{"formula": "GaP (F-43m, sphalerite, indirect, minimum at X, 300 K)", "source": "experimental", "band gap [eV]": 2.3}